Measured properties

## CsF (cubic)
Experimental results
formation enthalpy: -556 kJ/mol

## HfO2 (298.15 K)
Experimental results
formation enthalpy: -1112.3 kJ/mol

## Ni2Si (298 K)
Experimental results
formation enthalpy: -140.7 kJ/mol

## Tm(IO3)3 (298.15 K)
Experimental results
formation enthalpy: -1372 kJ/mol

## CeO2 (cubic, 298 K)
Experimental results
formation enthalpy: -1090.4 kJ/mol

## PbO (P4/nmm, litharge, 298.15 K)
Experimental results
formation enthalpy: -219 kJ/mol

## Ni3Al (298 K)
Experimental results
formation enthalpy: -153 kJ/mol

## FeB (orthorhombic)
Experimental results
formation enthalpy: -71.2 kJ/mol

## FeS2 (Pa-3, pyrite, 298.15 K)
Experimental results
formation enthalpy: -178.2 kJ/mol

## Li22Ge5
Experimental results
formation enthalpy: -775 kJ/mol

## Fe3C (298 K)
Experimental results
formation enthalpy: 25.2 kJ/mol

## AuCl (298.15 K)
Experimental results
formation enthalpy: -34.7 kJ/mol

## Sb2O3(H2O)3 (amorphous)
Experimental results
formation enthalpy: -1543 kJ/mol

## Na3PO4 (298 K)
Experimental results
formation enthalpy: -1913.6 kJ/mol

## KF(H2O)2 (298 K)
Experimental results
formation enthalpy: -1159 kJ/mol

## Ba(OH)2 (orthorhombic)
Experimental results
formation enthalpy: -943 kJ/mol